Reported measurements

## Ni (nominal value, 300 K)
Experimental results
linear thermal expansion coefficient: 13 10⁻⁶/K

## Ca2Th(Si8O20) (tetragonal, along a, 1173 K)
Experimental results
linear thermal expansion coefficient: 3.3 10⁻⁶/K

## KBr (Fm-3m, NaCl structure, 800 K)
Experimental results
linear thermal expansion coefficient: 54.8 10⁻⁶/K

## CaMg0.93Fe0.07SiO4 (olivine, mean over high-temperature range, along b)
Experimental results
linear thermal expansion coefficient: 9.9 10⁻⁶/K

## H2O (ice, 273 K)
Experimental results
linear thermal expansion coefficient: 52.7 10⁻⁶/K

## TiB2 (ceramic, commercial ceramic)
Experimental results
linear thermal expansion coefficient: 8.1 10⁻⁶/K

## CrB2 (273 to 1473 K)
Experimental results
linear thermal expansion coefficient: 11 10⁻⁶/K

## Al2O3 (α (sapphire), along c, 298 K)
Experimental results
linear thermal expansion coefficient: 5.3 10⁻⁶/K

## Nd0.6Sr0.4Co0.2Fe0.8O3 (perovskite, 373 to 973 K)
Experimental results
linear thermal expansion coefficient: 13.2 10⁻⁶/K

## HfB2 (ceramic, mean up to the given temperature)
Experimental results
linear thermal expansion coefficient: 5.3 10⁻⁶/K

## Pu (P21/m, α, monoclinic, 293 K)
Experimental results
linear thermal expansion coefficient: 54 10⁻⁶/K

## Cr2N (porosity 6.1%, 293 to 1373 K)
Experimental results
linear thermal expansion coefficient: 9.41 10⁻⁶/K